Laboratory data

As measured, S (273 K) is found to have a heat capacity of 21.88 J/(mol K). As measured, Sn (295 K) is found to have a heat capacity of 28.3 J/(mol K). In (mean over the range, 273 to 373 K) was studied experimentally, and its heat capacity equals 27.9 J/(mol K). Ag (purest grade, 293 K) was studied experimentally, and its heat capacity equals 25.24 J/(mol K). Al6Si2O13 (mullite) was studied experimentally, and its heat capacity equals 360 J/(mol K). As measured, H2O (ice, 273 K) is found to have a heat capacity of 36.6 J/(mol K). As measured, Cu0.854Zn0.146 (red brass, 298 K) is found to have a heat capacity of 24 J/(mol K). LiOH (298 K) was studied experimentally, and its heat capacity equals 49.66 J/(mol K). Ta2C (298.15 K) was studied experimentally, and its heat capacity equals 60.95 J/(mol K). Os (at STP) was studied experimentally, and its heat capacity equals 24.7 J/(mol K). As measured, Ce (mean value, about room temperature to 100 C) is found to have a heat capacity of 26.4 J/(mol K). Si (273 to 373 K) was studied experimentally, and its heat capacity equals 20.8 J/(mol K).